Values from experiment

Researchers measured CsF (Fm-3m, NaCl structure, 298 K) and found that its unit cell is a = 6.014 Å.
When C35GaCl3.5 (stage 4 graphite intercalation compound, c-axis identity period (layer repeat)) is measured, the unit cell is c = 19.69 Å.
Researchers measured Ni50Mn32Sn18 (Fm-3m, polycrystal, L2_1 austenite, nanocrystalline, about 7 nm crystallites, 298 K) and found that its unit cell is a = 6.009 Å.
When Y0.25Eu0.75Ba2Cu3O7 is measured, the unit cell is a = 3.85 Å, b = 3.87 Å, c = 11.75 Å.
When Cu0.864Mn0.136 (powder, α, 299 K) is measured, the unit cell is a = 3.665 Å.
When Fe3C (cementite) is measured, the unit cell is a = 5.09 Å, b = 6.744 Å, c = 4.525 Å.
Researchers measured Hg3S2Cl2 (γ, orthorhombic) and found that its unit cell is c = 9.328 Å.
When CaSnO3 (orthorhombic perovskite (GdFeO3 type)) is measured, the unit cell is a = 5.532 Å, b = 5.681 Å, c = 7.906 Å.
When Tb (hexagonal) is measured, the unit cell is a = 3.604 Å, c = 5.698 Å.
Researchers measured Na5Fe3F14 (P42212, γ, tetragonal chiolite type, quenched high-temperature phase, 298 K) and found that its unit cell is c = 10.4 Å.
Researchers measured ErFe11TiC (I4/mmm, ThMn12 type) and found that its unit cell is a = 8.56 Å, c = 4.79 Å.
Researchers measured NiS (R3m, millerite) and found that its unit cell is a = 9.607 Å, c = 3.143 Å.
Researchers measured Ar (Fm-3m, fcc) and found that its unit cell is a = 5.311 Å.
When Co2Ge3S3 (R3, hexagonal cell) is measured, the unit cell is a = 11.338 Å, c = 13.886 Å.
When CaAl2Si7O18(H2O)6 (heulandite) is measured, the unit cell is a = 17.73 Å, b = 17.82 Å, c = 7.43 Å.
When AgGaS2 (I-42d, chalcopyrite, 298 K) is measured, the unit cell is a = 5.755 Å, c = 10.28 Å.